{"formula": "P4O10 (orthorhombic, form of density 3.0 g/cm3)", "source": "measured", "refractive index": 1.545}
{"formula": "PbS (Fm-3m, at 6000 nm, NaCl-type)", "source": "measured", "refractive index": 4.19}
{"formula": "Al (at 633 nm)", "source": "measured", "refractive index": 1.2}
{"formula": "Be3Al2Si6O18 (at 589 nm, beryl, least principal value)", "source": "measured", "refractive index": 1.58}